- CaAl2SiO6 (Ca-Tschermak, 298 K): formation enthalpy (experimental) -3300 kJ/mol
- Mn3O4 (tetragonal, 298 K): formation enthalpy (experimental) -1390 kJ/mol
- RuO2: formation enthalpy (experimental) -305 kJ/mol
- Al3Ti (I4/mmm, DO22, 298 K): formation enthalpy (experimental) -146 kJ/mol
- Lu2O3 (C-type): formation enthalpy (experimental) -1880 kJ/mol
- PdO (298 K): formation enthalpy (experimental) -113 kJ/mol
- SrO (298 K): formation enthalpy (experimental) -592 kJ/mol
- As2Se3: formation enthalpy (experimental) -103 kJ/mol
- ICl (298 K): formation enthalpy (experimental) -35 kJ/mol
- MgWO4 (P2/c, monoclinic, 298.15 K): formation enthalpy (experimental) -1520 kJ/mol
- Sb2O5 (298 K): formation enthalpy (experimental) -880 kJ/mol
- Mg(OH)2 (P-3m1, brucite, 298 K): formation enthalpy (experimental) -925 kJ/mol
- SeCl4 (298 K): formation enthalpy (experimental) -183 kJ/mol
- OsO4 (yellow, 298 K): formation enthalpy (experimental) -394 kJ/mol
- PdO (298 K): formation enthalpy (experimental) -116 kJ/mol
- Tb2(SeO3)3(H2O)8 (amorphous, octahydrate, water content assumed, 298 K): formation enthalpy (experimental) -5160 kJ/mol
- DyBr3 (298 K): formation enthalpy (experimental) -836 kJ/mol
- CsCl (298 K): formation enthalpy (experimental) -438 kJ/mol
- In2O3 (298 K): formation enthalpy (experimental) -931 kJ/mol
- FePO4(H2O)2 (strengite, 298 K): formation enthalpy (experimental) -1890 kJ/mol
- NH4Cl (β, 298 K): formation enthalpy (experimental) -315 kJ/mol
- SiO2: formation enthalpy (experimental) -880 kJ/mol
- UO2(OH)2: formation enthalpy (experimental) -1530 kJ/mol
- FeSi2 (tetragonal): formation enthalpy (experimental) -78 kJ/mol